K2RbC60 by measurement -> superconducting temperature 22 K
Ba2DyCu3O7 (orthorhombic 1-2-3 perovskite, transition midpoint; oxygen content printed as 6+x, O7 nominal) by measurement -> superconducting temperature 91 K
Ti0.5Nb0.1V0.4 by measurement -> superconducting temperature 7.8 K
PdBiTe by measurement -> superconducting temperature 1.2 K